| formula | Curie temperature [K], experimental |
|---|---|
| HoTiO3 (perovskite) | 56 |
| Mn0.2Zn0.8Fe2O4 (approximate) | 228 |
| Cr2Ge2Te6 (R-3) | 61 |
| MnSi (P213, film, B20, on Si(100), flash-lamp annealed; enhanced versus bulk) | 43 |